[experimental] BeSeO4(H2O)2 (298.15 K): formation enthalpy = -1501.9 kJ/mol
[experimental] Mg(OH)2 (trigonal, 298 K): formation enthalpy = -924.7 kJ/mol
[experimental] UO3 (amorphous, 298.15 K): formation enthalpy = -1207.9 kJ/mol
[experimental] CuCl2 (298 K): formation enthalpy = -220 kJ/mol
[experimental] WCl6 (298 K): formation enthalpy = -598.3 kJ/mol
[experimental] AuCl (I41/amd, 298 K): formation enthalpy = -36.4 kJ/mol
[experimental] NbC (Fm-3m, NaCl type): formation enthalpy = -138.2 kJ/mol
[experimental] PI3 (relative to white phosphorus, 298 K): formation enthalpy = -46 kJ/mol
[experimental] Co (β, relative to stable hexagonal α-Co, 298 K): formation enthalpy = 0.46 kJ/mol
[experimental] Co0.756Al0.244(OH)2(CO3)0.122(H2O)0.805 (hydrotalcite, 298 K): formation enthalpy = -991.79 kJ/mol
[experimental] CoSi2: formation enthalpy = -103 kJ/mol
[experimental] S (monoclinic, relative to orthorhombic sulfur, 298 K): formation enthalpy = 0.297 kJ/mol